Task: give the experimental result for Ga2O3 (β, along [001], 298 K).
Answer: thermal conductivity 14 W/(m K)

Q: What thermal conductivity has been measured for CdS (P63mc, greenockite, 500 K)?
A: 13 W/(m K).

Q: What thermal conductivity has been measured for CdSb (Te-doped, n-type, 298 K)?
A: 2 W/(m K).

Task: give the experimental result for S (194 K).
Answer: thermal conductivity 0.37 W/(m K)

Task: give the experimental result for Cs (300 K).
Answer: thermal conductivity 35.9 W/(m K)

Task: give the experimental result for Bi2Te2.1Se0.9 (n-type).
Answer: thermal conductivity 1.2 W/(m K)

Q: What thermal conductivity has been measured for KAlSi3O8 (K-feldspar)?
A: 2.3 W/(m K).

Task: give the experimental result for BeO (ceramic, over 99% purity, 99% dense, 298 K).
Answer: thermal conductivity 310 W/(m K)